Laboratory data

Experiment gives SbSBr (SbSI type) a unit cell of a = 8.2 Å, b = 3.95 Å, c = 9.7 Å.

Experiment gives Na3CoZr(PO4)3 (R-3, powder, Nasicon type, 298 K) a unit cell of a = 8.93 Å, c = 22.31 Å.

Experiment gives BN (hexagonal (h-BN)) a unit cell of a = 2.5 Å, c = 6.6 Å.

Experiments find that (NH4)3Ga2(PO4)3 (monoclinic) has a unit cell of a = 13.46 Å.